Os₂Lu is metallic, so its forbidden gap is 0 eV. The forbidden gap of PrOs₄As₁₂ is 0 eV, as it is metallic. LaOs₂ is a metal (Eg = 0 eV). The forbidden gap of OsTi is 0 eV, as it is metallic. What is the forbidden gap of OsV₃? It has none, as it is a metal. AsOsZr has no forbidden gap: it is a metal.